Laboratory data

formula, source, superconducting temperature [K]
Pd5As3, experimental, 1.95
"PrFeAsO0.65 (P4/nmm, polycrystal, nominal oxygen content, actual deficiency likely smaller)", experimental, 48
"La1.85Ba0.15CuO4 (ceramic, tetragonal)", experimental, 34
"K3C60 (Fm-3m, fcc, cryolite structure)", experimental, 18